| Compound | Bandgap (eV) |
|---|---|
| dicalcium stannate | 5.05 |
| Tl₂Sn₂S₅ | 1.17 |